According to lab measurements, SrAl12O19 (P63/mmc, hexagonal) has a unit cell of a = 5.56 Å, c = 21.95 Å.
According to lab measurements, Sc2PbS4 (orthorhombic, alternative axis setting, b longest) has a unit cell of a = 11.659 Å, b = 13.693 Å, c = 3.753 Å.
In the laboratory, MoN0.50 (Fm-3m, B1 (NaCl)) shows a unit cell of a = 4.165 Å.
In the laboratory, Sr2Al2Si10O4N14 (orthorhombic) shows a unit cell of a = 8.279 Å, b = 9.576 Å, c = 4.916 Å.